Reported measurements

Q: What exciton binding energy has been measured for InP?
A: 0.0051 eV.

Q: What exciton binding energy has been measured for NaI (n=1 Frenkel exciton)?
A: 0.3 eV.

Task: give the experimental result for KBr (n=1 Frenkel exciton).
Answer: exciton binding energy 0.7 eV

Q: What exciton binding energy has been measured for Ne (solid, n=1 Frenkel exciton)?
A: 4.1 eV.

Q: What exciton binding energy has been measured for NaI (n=1, hydrogenic series fit, 85 K)?
A: 0.281 eV.

Task: give the experimental result for MoTe2 (monolayer).
Answer: exciton binding energy 0.58 eV

Task: give the experimental result for ZnAl2Se4 (I-4, A exciton, E||c, 10 K).
Answer: exciton binding energy 0.101 eV

Q: What exciton binding energy has been measured for MoSe2 (two-dimensional (atomically thin) crystal, not bulk)?
A: 0.6 eV.